Laboratory data

As measured, Si (double acceptor, second electron accepted, for Zn) is found to have a defect level above the valence band of 0.55 eV.